Laboratory data

composition, source, optical gap [eV]
"ZnO (P63mc, powder, wurtzite, submicron rods, UV-Vis DRS)", experimental, 3.3
"EuSe (Fm-3m, cubic, 4f-5d transition, optical spectroscopy)", experimental, 1.8
HfO2, experimental, 5.2
"SbSI (light polarized parallel to spontaneous polarization, optical absorption)", experimental, 1.88
"ZnO (film, degenerately Al-doped (2 wt% Al2O3 target), sputtered at 3.94 W/cm2, -112 V bias, Tauc plot from transmittance)", experimental, 3.74
"CdS (film, cubic, chemical bath film, CdCl2-coated and annealed in N2-O2 at 380 C, UV-visible transmission)", experimental, 2.28
"CdTe (film, cubic, optical transmittance)", experimental, 1.5
SbSBr (optical absorption), experimental, 2.22
Sb2O3 (amorphous), experimental, 3.33
"SnSe2 (film, hexagonal, direct allowed transition, polycrystalline film by reactive evaporation, optical absorption Tauc plot)", experimental, 1.4
"CuCrO2 (film, delafossite, Mg and N co-doped)", experimental, 3.52
CuIn2Se3.5 (ordered vacancy compound), experimental, 1.22
"Si0.975Ge0.025 (amorphous, film, hydrogenated (a-Si1-xGex:H), glow discharge)", experimental, 1.74
"SiC (R3m, 15R, exciton energy gap, indirect, 2 to 8 K)", experimental, 2.99
"AgCl (indirect-exciton absorption threshold, with phonon emission, optical absorption, 4.2 K)", experimental, 3.26
"SiC (P63mc, 6H, exciton energy gap, 300 K)", experimental, 2.98
"Zn0.57Mg0.43O (P63mc, film, wurtzite, absorption edge, exciton binding energy not added, optical transmittance, 298 K)", experimental, 4.39
"EuO (Fm-3m, NaCl type, onset of absorption, approximate, bulk powder or single crystal, optical absorption)", experimental, 1.1
"AgInS2 (film, direct-transition (αhν)^2 extrapolation, p-type co-evaporated film, optical transmittance)", experimental, 1.93
"PbSe(CdSe)0.03 (n-type, Sb-doped, nominal PbSe-3%CdSe, FTIR absorption, 300 K)", experimental, 0.32
"NiO (film, sputtered at 19.4% O2, annealed in oxygen at 500 C, optical transmission)", experimental, 3.87
"SnO2 (tetragonal, nearly stoichiometric, listed as fundamental bandgap, in the basal plane, 298 K)", experimental, 3.7
"CaTaO2N (powder, perovskite, from absorption onset wavelength, diffuse reflectance)", experimental, 2.4
"Si3N4 (amorphous, film, hydrogenated, optical absorption)", experimental, 5.2